Laboratory data

Ge (average low-frequency value, 298 K) | experimental | static permittivity 16
Gd2O3 (film, cubic, thin film) | experimental | static permittivity 14
ReSi1.75 (from phonon oscillator fit of IR spectra) | experimental | static permittivity 70
BiFeO3 (film, (100)-oriented film on LaNiO3/Pt/Ti/SiO2/Si, out of plane, along [100]) | experimental | static permittivity 123